Measured properties

## IrS2 (Pnam setting)
Measured results
unit cell: a = 19.79 Å, b = 5.62 Å, c = 3.57 Å

## Cu2ZnSnSe4 (film, Cu/(Zn+Sn) = 1)
Measured results
unit cell: a = 5.68 Å, c = 11.335 Å

## CrB41
Measured results
unit cell: a = 10.964 Å, c = 23.848 Å

## PbFe10O16 (β, hexagonal)
Measured results
unit cell: a = 5.88 Å, c = 23.02 Å